Laboratory data

compound, source, unit cell
"Ga2Sr (P6/mmm, AlB2 type)", measured, c = 4.736 Å
"PbTe (powder, smoothed fit to measured a(T), 80 K)", measured, a = 6.435 Å
"CaAl2Si2O8 (α, hexagonal)", measured, "a = 5.1 Å, c = 14.72 Å"
"Se (γ, hexagonal (A8))", measured, "a = 4.364 Å, c = 4.959 Å"
"Nb (Im-3m, bcc, 293 K)", measured, a = 3.294 Å
"Cu3N (Pm-3m, D0_9)", measured, a = 3.815 Å
"Gd3Ni (Al3Ni (Fe3C) type, orthorhombic)", measured, "a = 6.95 Å, b = 9.68 Å, c = 6.36 Å"
(NH4)3VF6 (J2_1 or related cubic structure), measured, a = 9.06 Å